Experimental results

PbF2 (for Pb-F) | lab-measured | bond length 2.4 Å
Mg3N2 (Ia-3, Tl2O3 type, for Mg-N) | lab-measured | bond length 2.1 Å
PbWO4 (scheelite, for W-O) | lab-measured | bond length 1.8 Å
YTa0.85Nb0.15O4 (powder, M' (monoclinic), shortest of four distances, doped with Eu3+ and Tb3+, for Y-O) | lab-measured | bond length 2.3 Å
S (orthorhombic, for S-S) | lab-measured | bond length 2 Å
Yb3Fe5O12 (Ia-3d, garnet, octahedral site, for Fe-O) | lab-measured | bond length 2 Å
Nd0.5Ca0.5MnO3 (Pnma, powder, orthorhombic perovskite, for Mn-O, 298 K) | lab-measured | bond length 2 Å
Mg2SiO4 (Fd-3m, spinel (γ), average over polyhedra, for Mg-O, 298 K) | lab-measured | bond length 2.1 Å